Values from experiment

Be3N2 (α) | measured | density 2.709 g/cm³
AgI (α (hexagonal, iodyrite), 303 K) | measured | density 5.683 g/cm³
GeO2 (tetragonal) | measured | density 6.24 g/cm³
MgSiF6(H2O)6 (trigonal, specific gravity, 290.6 K) | measured | density 1.788 g/cm³
Pm (dhcp, 298 K) | measured | density 7.264 g/cm³
CuTeO3(H2O)2 (teinite) | measured | density 3.8 g/cm³
Cu5(VO4)2O2 (P21/c, stoiberite, synthetic, specific gravity) | measured | density 5 g/cm³
Sn (β (white), 293 K) | measured | density 7.28 g/cm³
Na2PtBr6(H2O)6 | measured | density 3.323 g/cm³
TeI4 (Pnma, orthorhombic) | measured | density 5.039 g/cm³
PbWO4 (stolzite) | measured | density 8.24 g/cm³
Cr2O3 (R-3c, eskolaite, X-ray density, natural mineral, about 5% V for Cr) | measured | density 5.218 g/cm³
Mn2SiO4 (500 K) | measured | density 4.108 g/cm³
FeAl2O4 (hercynite, spinel, 298 K) | measured | density 4.28 g/cm³
Al(OH)3 (gibbsite) | measured | density 2.4 g/cm³
CuNdPbS3 (orthorhombic, experimental density) | measured | density 5.9 g/cm³
W (Im-3m, bcc) | measured | density 19.21 g/cm³
Hf (alpha, hcp) | measured | density 13.09 g/cm³
BN (hexagonal (h-BN)) | measured | density 2.28 g/cm³
UCo4B4 (P42/nmc, CeCo4B4 type) | measured | density 9.39 g/cm³
Re (hexagonal, 298 K) | measured | density 20.8 g/cm³
K2Fe(SO4)2(H2O)6 | measured | density 2.169 g/cm³
Mg2B12O20(H2O)15 (R-3c, macallisterite) | measured | density 1.867 g/cm³
Na2SO4 (printed as specific gravity) | measured | density 2.7 g/cm³
Mn (β, 298 K) | measured | density 7.245 g/cm³
K3Rb3Zn4Sn3Se13 (trigonal, calculated from X-ray cell) | measured | density 3.435 g/cm³
NaAlSi3O8 (albite, triclinic) | measured | density 2.61 g/cm³
K2CuCl4(H2O)2 (P42/mnm, mitscherlichite, calculated from X-ray cell) | measured | density 2.416 g/cm³
Mn3(PO4)2(OH)2(H2O)4 (P21, bermanite, measured specific gravity) | measured | density 2.85 g/cm³
Fe0.302Ni0.698 | measured | density 8.51 g/cm³
Fe3O4 (Fd-3m, magnetite, initial density before shock) | measured | density 5.2 g/cm³
KAlSi3O8 (microcline) | measured | density 2.567 g/cm³